Ag3AsS3 (proustite, constant stress, in the basal plane) by measurement -> static permittivity 16.5
Ba0.48Sr0.52Ti0.8Ga0.1Ta0.1O3 (ceramic, cubic perovskite solid solution, at 2.05 GHz, 89% dense) by measurement -> static permittivity 375.3
(Ba0.80Pb0.08Ca0.12)TiO3 (ceramic) by measurement -> static permittivity 600
SrWO4 (ceramic, microwave frequency) by measurement -> static permittivity 8.1
Sr3MgTa2O9 (ceramic, at 7 GHz) by measurement -> static permittivity 22
Ba4.2Sm9.2Ti18O54 (ceramic, microwave frequency) by measurement -> static permittivity 82.46
Bi0.73Ba0.27Fe0.69Ti0.29Zn0.02O3 (ceramic, perovskite, eps33 at constant stress, coarse-grained, doped with 0.17 wt% MnO2) by measurement -> static permittivity 570
KTaO3 (Pm-3m, cubic perovskite, 298 K) by measurement -> static permittivity 240